Measured properties

Task: give the experimental result for RbH3(SeO3)2 (P212121, I, Se(1)-O(3) bond, for Se-O, 298 K).
Answer: bond length 1.745 Å

Task: give the experimental result for Bi1.3Sb0.7Ni9S8 (P4/mmm, hauchecornite, for Bi-S).
Answer: bond length 2.78 Å

Q: What bond length has been measured for NbN (δ', for Nb-N)?
A: 2.205 Å.

Q: What bond length has been measured for YBa2Cu3O6.95 (Pmmm, orthorhombic, Cu(1)-O(1) bond, for Cu-O)?
A: 1.833 Å.

Q: What bond length has been measured for CuF2 (P21/c, monoclinic, distorted rutile, four nearest F, square planar, for Cu-F)?
A: 1.93 Å.

Task: give the experimental result for K2MnF5(H2O) (P21/m, shortest of three Mn-F distances in distorted octahedron, for Mn-F).
Answer: bond length 1.821 Å

Task: give the experimental result for Y2BaCuO5 (two shortest bonds of square pyramid, for Cu-O).
Answer: bond length 2.01 Å

Task: give the experimental result for ZrCl4 (terminal Cl, for Zr-Cl).
Answer: bond length 2.31 Å

Q: What bond length has been measured for Nb3Bi (Pm-3n, A15, for Nb-Nb)?
A: 2.66 Å.

Q: What bond length has been measured for FeSiO3 (orthoferrosilite, mean of tetrahedron, site SiA, for Si-O)?
A: 1.626 Å.

Q: What bond length has been measured for Si (wurtzite, average over the four bonds, for Si-Si)?
A: 2.34 Å.

Task: give the experimental result for TiO2 (Pbca, brookite, Ti-O(Ia) bond, for Ti-O, 553 K).
Answer: bond length 1.989 Å

Q: What bond length has been measured for Cd(NO3)2(H2O)4 (Cd to water oxygen, shorter pair of bonds, for Cd-O)?
A: 2.26 Å.

Q: What bond length has been measured for RbBe2F5 (mean of 6 neighbours, for Rb-F)?
A: 2.91 Å.

Q: What bond length has been measured for Co(OH)Br (Pbca, β-Zn(OH)Cl type, shortest of several distances, for Co-Br)?
A: 2.49 Å.

Q: What bond length has been measured for CuBiS2 (emplectite, shortest of several Bi-S distances, for Bi-S)?
A: 2.55 Å.

Task: give the experimental result for NaMo4O6 (P4/mbm, shortest of three Mo-Mo distances, for Mo-Mo).
Answer: bond length 2.751 Å

Q: What bond length has been measured for Xe2Sb4F21 (within the Xe2+ ion, for Xe-Xe)?
A: 3.087 Å.

Q: What bond length has been measured for ICl (α, shorter of two inequivalent intramolecular bonds, for I-Cl)?
A: 2.37 Å.

Q: What bond length has been measured for (NH4)2TeO2(OH)4 (Te-OH bond, for Te-O)?
A: 1.96 Å.

Task: give the experimental result for Nd0.7Ca0.3Mn0.95Fe0.05O3 (Pnma, polycrystal, orthorhombic perovskite, mean over octahedron, for Mn-O).
Answer: bond length 1.965 Å

Q: What bond length has been measured for NH4I3 (Pnma, for I-I)?
A: 2.791 Å.

Task: give the experimental result for Be2SiO4 (mean Si-O distance in the silicate tetrahedra, for Si-O).
Answer: bond length 1.631 Å

Task: give the experimental result for NaCl (cation-anion spacing, half the cubic cell edge, for Na-Cl).
Answer: bond length 2.81 Å